Values from experiment

When Ba(NO2)2(H2O) is measured, the piezoelectric coefficient d31 is -1.73 pC/N. Researchers measured BaTiO3 (ceramic, perovskite, poled) and found that its piezoelectric coefficient d31 is -78 pC/N.